Values from experiment

According to lab measurements, Al (polycrystal, 99.992% Al sheet, H111 temper, 293 to 373 K) has a linear thermal expansion coefficient of 23.5 10⁻⁶/K. According to lab measurements, Si3N4 (ceramic, hot-pressed, mean coefficient, 773 K) has a linear thermal expansion coefficient of 2.6 10⁻⁶/K. According to lab measurements, Ca (Fm-3m, fcc (A1), 293 to 373 K) has a linear thermal expansion coefficient of 25.2 10⁻⁶/K. In the laboratory, K2SO4 (along b, 273 K) shows a linear thermal expansion coefficient of 32.25 10⁻⁶/K. In the laboratory, Er (along a, 400 K) shows a linear thermal expansion coefficient of 6.2 10⁻⁶/K. In the laboratory, CsI (Pm-3m, CsCl structure, 600 K) shows a linear thermal expansion coefficient of 60.5 10⁻⁶/K. According to lab measurements, Ni (film, electrodeposited coating) has a linear thermal expansion coefficient of 13.5 10⁻⁶/K. In the laboratory, UO2 (particle size 0-5 um, on heating, 673 to 1073 K) shows a linear thermal expansion coefficient of 10.8 10⁻⁶/K. According to lab measurements, Ce0.1Zr0.9O2 (powder, tetragonal, along a, 573 K) has a linear thermal expansion coefficient of 9.5 10⁻⁶/K. According to lab measurements, HfC has a linear thermal expansion coefficient of 6.7 10⁻⁶/K. According to lab measurements, Y3Al5O12 (Pr3+-doped) has a linear thermal expansion coefficient of 7.8 10⁻⁶/K. In the laboratory, Pt0.9Ir0.1 (one-tenth iridium, 313 K) shows a linear thermal expansion coefficient of 8.84 10⁻⁶/K. According to lab measurements, Mn (bcc) has a linear thermal expansion coefficient of 27 10⁻⁶/K. According to lab measurements, Re (293 to 373 K) has a linear thermal expansion coefficient of 6.6 10⁻⁶/K. According to lab measurements, Nb has a linear thermal expansion coefficient of 6.8 10⁻⁶/K. According to lab measurements, Bi (R-3m, A7, 273 to 373 K) has a linear thermal expansion coefficient of 13.5 10⁻⁶/K. In the laboratory, Cu (mean over 0 to 100 °C, 273.15 to 373.15 K) shows a linear thermal expansion coefficient of 16 10⁻⁶/K. In the laboratory, HfC (film, fcc) shows a linear thermal expansion coefficient of 6.73 10⁻⁶/K. According to lab measurements, SrLaAlO4 (K2NiF4 type, along a, 298 to 1273 K) has a linear thermal expansion coefficient of 9.43 10⁻⁶/K. In the laboratory, BiFeO3 (film, out-of-plane, polycrystalline film under in-plane compressive stress from Si substrate) shows a linear thermal expansion coefficient of 19 10⁻⁶/K. In the laboratory, Mg0.75Fe1.10Mn0.15SiO4 (olivine, along c, 296 to 1173 K) shows a linear thermal expansion coefficient of 14.6 10⁻⁶/K. In the laboratory, TiC (Fm-3m, NaCl type, 298 to 773 K) shows a linear thermal expansion coefficient of 7.15 10⁻⁶/K. In the laboratory, TiC (literature value) shows a linear thermal expansion coefficient of 7.4 10⁻⁶/K. According to lab measurements, In (293 K) has a linear thermal expansion coefficient of 32.1 10⁻⁶/K. In the laboratory, Ni (1000 K) shows a linear thermal expansion coefficient of 17.4 10⁻⁶/K. According to lab measurements, SnO2 (ceramic, 298 to 373 K) has a linear thermal expansion coefficient of 3 10⁻⁶/K. In the laboratory, Cu (rounded engineering value) shows a linear thermal expansion coefficient of 16.7 10⁻⁶/K. According to lab measurements, W (1500 K) has a linear thermal expansion coefficient of 5.5 10⁻⁶/K. In the laboratory, Sc2SiO5 (ceramic, 298 to 1723 K) shows a linear thermal expansion coefficient of 6.65 10⁻⁶/K. According to lab measurements, CeO2 (rounded value, listed for 800 °C under reducing conditions) has a linear thermal expansion coefficient of 12 10⁻⁶/K. In the laboratory, Mo (293 to 1773 K) shows a linear thermal expansion coefficient of 6.51 10⁻⁶/K. In the laboratory, BeO (P63mc, wurtzite, in the basal plane, 700 K) shows a linear thermal expansion coefficient of 8.62 10⁻⁶/K.